Values from experiment

As measured, RbF (Fm-3m, rocksalt, isothermal, from compiled compressibilities, 298 K) is found to have a bulk modulus of 26 GPa.